Laboratory data

Task: give the experimental result for CrY2S4 (orthorhombic).
Answer: density 4 g/cm³

Task: give the experimental result for H3NBH3 (orthorhombic (low-temperature), from measured cell, 200 K).
Answer: density 0.78 g/cm³

Q: What density has been measured for W0.97Re0.03 (polycrystal)?
A: 19 g/cm³.

Task: give the experimental result for LiBO2 (second modification).
Answer: density 2.7 g/cm³

Task: give the experimental result for TiO2 (300 K).
Answer: density 4.2 g/cm³

Q: What density has been measured for CaF2 (4 K)?
A: 3.2 g/cm³.

Task: give the experimental result for Na2ZrSi2O7 (P-1, parakeldyshite, synthetic, calculated from X-ray cell).
Answer: density 3.4 g/cm³

Task: give the experimental result for HgS (metacinnabar).
Answer: density 7.6 g/cm³